- KAl3Si3O10(OH)F (at 589 nm, mica, greatest principal value): refractive index (measured) 1.587